formula, source, thermal conductivity [W/(m K)]
Pd (293 K), measured, 69
Mg2Si (400 K), measured, 5.69
"Si (n-type, resistivity 4.0e-5 ohm m, 300 K)", measured, 144.6
"H2O (ice, typical rounded value)", measured, 2.3
"Bi2Te2.7Se0.3 (film, n-type, nanocrystalline, 60 nm grains, annealed 250 C, 300 K)", measured, 0.8
"BeO (ceramic, circuit-board substrate)", measured, 250
K (273 K), measured, 99.2
"PbS (Fm-3m, galena, 300 K)", measured, 2.5
Al (373 K), measured, 226
Cu0.53Ni0.47 (300 K), measured, 21
"TiN (ceramic, 373 K)", measured, 25
"Al2SiO5 (sillimanite, 298 K)", measured, 9.11
"Ag (over 99.98% pure, 573.15 K)", measured, 407.05
W (3000 K), measured, 97
"Al2O3 (R-3c, ceramic, α (corundum), 99.5% Al2O3 ceramic)", measured, 37
Be2C (298 K), measured, 43